Laboratory data

| composition | diffusion prefactor D0 [cm²/s], lab-measured |
|---|---|
| Fe (Im-3m, polycrystal, α, paramagnetic, for Au, 1055 to 1174 K) | 31 |
| Zn0.9949Cu0.0051 (for Zn, in the basal plane) | 3.47 |
| Si (film, relaxed MBE layer, for B, 1073 to 1173 K) | 0.00034 |
| NaCl (for Ni, 900 to 1020 K) | 0.02 |